Cu (polycrystal, for Cu, 1073 to 1313 K) | experimental | activation energy of diffusion 48.5 kcal/mol